Measured properties

- ZrC (film, evaporated coating deposited at 700 C): Vickers hardness (measured) 1250 kgf/mm²
- TiB2 (highest reported value, mostly sintered specimens): Vickers hardness (measured) 3350 kgf/mm²
- WC: Vickers hardness (measured) 2200 kgf/mm²
- CoCrFeMnNi (polycrystal, fcc, as-printed by selective laser melting, 200 W, 650 mm/s): Vickers hardness (measured) 344.11 kgf/mm²
- TiC (film, CVD coating, 4-7 um thick): Vickers hardness (measured) 3500 kgf/mm²
- FeO (673 K): Vickers hardness (measured) 350 kgf/mm²
- Au0.93Pt0.07 (single-phase solid solution): Vickers hardness (measured) 60 kgf/mm²
- Al2O3 (ceramic, sol-gel grit, microwave sintered 1500 C/15 min, density 3.90 g/cm3): Vickers hardness (measured) 2317 kgf/mm²